Experiment gives Ti0.99Mo0.01 (P63/mmc, α′ martensite (hcp)) a unit cell of a = 2.945 Å, c = 4.681 Å.

Experiments find that CoFe2O4 (spinel) has a unit cell of a = 8.392 Å.

Experiment gives CdSe (cubic) a unit cell of a = 6.07 Å.

Experiment gives AgAlSe2 (I-42d, chalcopyrite) a unit cell of a = 5.96 Å, c = 10.74 Å.